compound	unit cell (lab-measured)
(UO2)8(SO4)(OH)14(H2O)13 (jachymovite)	a = 18.553 Å, b = 9.276 Å, c = 13.532 Å
SiO2 (P42/mnm, stishovite)	a = 4.18 Å, c = 2.668 Å
YNbO4 (fergusonite (monoclinic), synthetic sample, C2/c setting)	a = 7.037 Å, b = 10.945 Å, c = 5.298 Å
CoSi (P213, FeSi type (B20))	a = 4.44 Å
Ca2(UO2)(CO3)3(H2O)11 (liebigite)	a = 16.699 Å, b = 17.557 Å, c = 13.697 Å
CoSbS (marcasite type, ordered, mineral costibite, 298 K)	c = 3.603 Å
Se3.3S4.7 (γ-sulphur type)	a = 8.579 Å, b = 13.405 Å, c = 9.354 Å
(Ba0.85Sr0.15)(Ti0.85Zr0.15)O3 (ceramic, cubic perovskite, coexists with tetragonal phase, nominal composition)	a = 4.018 Å